Reported measurements

By experiment, one obtains for Li2Si2O5 (room-temperature form, monoclinic) a unit cell of a = 5.82 Å, b = 14.66 Å, c = 4.79 Å.